Measured properties

## La (thermionic)
Measured results
work function: 3.3 eV

## C (Richardson work function, not temperature-corrected)
Measured results
work function: 4.34 eV

## Pt (approximate)
Measured results
work function: 5.65 eV

## Zr
Measured results
work function: 3.69 eV

## W (Im-3m, (411) face, bcc)
Measured results
work function: 4.4 eV

## SrTiO3 ((100) face, polished and annealed)
Measured results
work function: 4.2 eV

## CuO (film, polycrystalline)
Measured results
work function: 5.9 eV

## Al
Measured results
work function: 4.28 eV

## Mo (Im-3m, bcc)
Measured results
work function: 4.24 eV

## Ag ((100) face)
Measured results
work function: 4.22 eV

## Fe ((100) face)
Measured results
work function: 4.6 eV

## Si ((111) face, p-type, 7x7 reconstructed, low temperature, flat band)
Measured results
work function: 5.4 eV

## Ta (thermionic cathode)
Measured results
work function: 4.2 eV

## Pt (film, polycrystalline film evaporated in UHV)
Measured results
work function: 5.65 eV

## WO3 (film, polycrystalline thin film)
Measured results
work function: 6.8 eV

## Au ((111) face)
Measured results
work function: 5.5 eV

## MoO3
Measured results
work function: 6.9 eV

## Dy2O3 (apparent (Richardson) work function)
Measured results
work function: 2.28 eV

## TiC
Measured results
work function: 3.4 eV

## Cu (Fm-3m, (110) face, fcc)
Measured results
work function: 4.48 eV

## TiO2 (not activated)
Measured results
work function: 6.21 eV

## NiSi2
Measured results
work function: 5.03 eV

## Ag (clean surface)
Measured results
work function: 4.7 eV

## Fe (polycrystal, γ, Richardson plot value, fitted with A)
Measured results
work function: 4.21 eV